Measured properties

By experiment, one obtains for FeS (hexagonal) a density of 4.84 g/cm³. By experiment, one obtains for MgB6O10(H2O)7 (admontite, monoclinic) a density of 1.82 g/cm³. Measurements on Zn3(PO4)2(H2O)4 (Pnma, hopeite) yield a density of 3.05 g/cm³. By experiment, one obtains for Np (Im-3m, γ, bcc, phase stable at 576-637 C) a density of 18.04 g/cm³. By experiment, one obtains for Ag2.01S (Im-3m, powder, β, argentite type, X-ray density, 503 K) a density of 7.14 g/cm³. By experiment, one obtains for CdCl2 (R-3m, C19) a density of 4.049 g/cm³. By experiment, one obtains for Si3N4 (hexagonal) a density of 3.17 g/cm³. Measurements on K2Ca(SO4)2(H2O) (P21/m, syngenite) yield a density of 2.579 g/cm³.